CuAl4(SO4)(OH)12(H2O)3 (at 589 nm, chalcoalumite, greatest principal value) by measurement -> refractive index 1.532
(NH4)2Ca(SO4)2(H2O) (at 589 nm, middle principal value) by measurement -> refractive index 1.53
Ca2B5SiO9(OH)5 (at 589 nm, howlite, mean index) by measurement -> refractive index 1.59
Bi12GeO20 (I23, sillenite) by measurement -> refractive index 2.5476